Task: give the experimental result for BeO (ceramic, 99.5% beryllia).
Answer: linear thermal expansion coefficient 9 10⁻⁶/K

Task: give the experimental result for C (graphite, highly oriented pyrolytic graphite, along c, 200 K).
Answer: linear thermal expansion coefficient 22.6 10⁻⁶/K

Task: give the experimental result for Pu (α, mean value).
Answer: linear thermal expansion coefficient 42.4 10⁻⁶/K

Q: What linear thermal expansion coefficient has been measured for Be?
A: 12.42 10⁻⁶/K.

Task: give the experimental result for Nb3Sn (1300 K).
Answer: linear thermal expansion coefficient 9.9 10⁻⁶/K

Q: What linear thermal expansion coefficient has been measured for InN (P63mc, wurtzite, in the basal plane, 560 K)?
A: 5.7 10⁻⁶/K.

Task: give the experimental result for B4C (rhombohedral).
Answer: linear thermal expansion coefficient 5 10⁻⁶/K

Task: give the experimental result for SiO2 (amorphous, fused quartz glass, 113 to 153 K).
Answer: linear thermal expansion coefficient -0.43 10⁻⁶/K

Q: What linear thermal expansion coefficient has been measured for Sc (1200 K)?
A: 13.7 10⁻⁶/K.

Q: What linear thermal expansion coefficient has been measured for ZnF2 (P42/mnm, rutile, along c, 298 K)?
A: 11.5 10⁻⁶/K.

Q: What linear thermal expansion coefficient has been measured for TiO2 (along c, 300 K)?
A: 8.8 10⁻⁶/K.

Task: give the experimental result for WO3 (orthorhombic, along a, 753 to 953 K).
Answer: linear thermal expansion coefficient 17 10⁻⁶/K